formula & method & unit cell \\
\hline
Ga3La5 (I4/mcm, Cr5B3 type) & experiment & a = 8.066 Å, c = 14.733 Å \\
Cu2MnGeSe4 (orthorhombic) & experiment & c = 6.552 Å \\
Al2O3 (γ) & experiment & a = 7.9 Å \\
SrWO4 & experiment & a = 5.411 Å, c = 11.924 Å \\
NiOOH (γ) & experiment & a = 2.828 Å, c = 20.569 Å \\
Zn3V2TeO10 (monoclinic) & experiment & a = 5.263 Å, b = 30.534 Å, c = 5.505 Å \\
MgNi2 (P63/mmc, C36) & experiment & a = 4.833 Å, c = 15.855 Å \\
CdTe (300 K) & experiment & a = 6.483 Å \\